Laboratory data

- YVO4 (in the basal plane): refractive index (experimental) 1.9
- C (Fd-3m, at 1064 nm, diamond): refractive index (experimental) 2.4
- InSb (at photon energy near the band gap, 300 K): refractive index (experimental) 4.2
- LiSrAlF6 (Cr-doped): refractive index (experimental) 1.4
- Si (Fd-3m, at 1660 nm, diamond): refractive index (experimental) 3.5
- Mn7(AsO4)2(OH)8 (allactite, violet light, middle principal value): refractive index (experimental) 1.8
- MnSO4(H2O)5 (at 589 nm, triclinic, least principal value): refractive index (experimental) 1.5
- Mn2(AsO4)(OH) (P21/c, at 589 nm, sarkinite, natural mineral, least principal value): refractive index (experimental) 1.8
- ZnO (powder, pigment, single average value): refractive index (experimental) 2
- ZnSiF6(H2O)6 (at 589 nm, in the basal plane, 298 K): refractive index (experimental) 1.4
- HgCl (I4/mmm, at 671 nm, calomel, along c): refractive index (experimental) 2.6
- SiO2 (P41212, at 589 nm, keatite, along c): refractive index (experimental) 1.5
- NaBePO4 (at 589 nm, beryllonite, least principal value): refractive index (experimental) 1.6
- YLiF4 (at 1060 nm, tetragonal, along c): refractive index (experimental) 1.5
- TeO2 (Pbca, at 589 nm, tellurite, least principal value): refractive index (experimental) 2
- CeF4(H2O) (at 589 nm): refractive index (experimental) 1.6
- CdSe (wavelength above 8 um): refractive index (experimental) 2.4
- KNbO3 (n3, along c): refractive index (experimental) 2.2
- Mn2(AsO4)(OH) (P21/c, at 589 nm, sarkinite, natural mineral, greatest principal value): refractive index (experimental) 1.8
- Pb5(CrO4)2(PO4)2(H2O) (at 589 nm, embreyite, least principal value): refractive index (experimental) 2.2
- AlO(OH) (at 589 nm, boehmite, least principal value): refractive index (experimental) 1.6
- K2Ba4Ti4Al2Si10O36(H2O)6 (at 589 nm, jonesite, biaxial crystal): refractive index (experimental) 1.7
- BaBr2(H2O)2 (at 589 nm, monoclinic, greatest principal value): refractive index (experimental) 1.7
- CaSO4(H2O)2 (powder, gypsum, pigment, single average value): refractive index (experimental) 1.5
- ZrO2 (at 589 nm, monoclinic, least principal value): refractive index (experimental) 2.1
- ZrSiO4 (I41/amd, zircon): refractive index (experimental) 2
- Al2O3 (R-3c, at 435.8 nm, ruby, ruby, 0.05 wt% Cr, along c, 295 K): refractive index (experimental) 1.8
- ZnSe (F-43m, at 589 nm, sphalerite): refractive index (experimental) 2.6
- NaCa2Mn2As3O12 (Ia-3d, at 589 nm, manganberzeliite, garnet): refractive index (experimental) 1.8
- Cr2(SO4)3(H2O)8 (at 589 nm): refractive index (experimental) 1.6
- ZnS (film, visible region): refractive index (experimental) 2.4
- Ca2ThSi8O20 (at 589 nm, ekanite, natural crystalline, non-metamict, along c): refractive index (experimental) 1.6